Experimental results

SiO2 (at 589 nm, tridymite, natural, orthorhombic, least principal value) | measured | refractive index 1.477
ZnS (F-43m, at 539.1 nm, cubic) | measured | refractive index 2.395
KAlSi3O8 (P-1, at 589 nm, microcline, fully ordered, greatest principal value) | measured | refractive index 1.525
MgAl2O4 (at 589 nm, spinel, natural) | measured | refractive index 1.717
CdSe (P63mc, at 860 nm, wurtzite) | measured | refractive index 2.55
CuAlSe2 (at 2000 nm, in the basal plane) | measured | refractive index 2.4851
H2O (at 706.5 nm, ice, relative to vacuum, in the basal plane, 270 K) | measured | refractive index 1.306
ZnS (single value) | measured | refractive index 2.37
KI (at 405 nm, cubic) | measured | refractive index 1.7184
CsK2Sb (at 650 nm) | measured | refractive index 3.11
HBO2 (at 589 nm, metaborite, cubic, isotropic) | measured | refractive index 1.616
Fe2O3 (R-3c, hematite, along c) | measured | refractive index 2.759
Se (at 10000 nm, trigonal, constant over 9-23 um, along c) | measured | refractive index 3.58
Ca2SiO4 (at 589 nm, α', α'L and α'H not distinguished, least principal value) | measured | refractive index 1.715
SiO2 (at 193 nm, quartz, along c, 291 K) | measured | refractive index 1.6734
Al2O3 (R-3c, at 589 nm, corundum, synthetic crystal, greatest principal value) | measured | refractive index 1.77